Laboratory data

- BeO (ceramic): Knoop hardness (lab-measured) 12 GPa
- SiO2 (amorphous, fibres): Knoop hardness (lab-measured) 7.8 GPa
- Si3N4: Knoop hardness (lab-measured) 17.2 GPa
- MgO (298 K): Knoop hardness (lab-measured) 11 GPa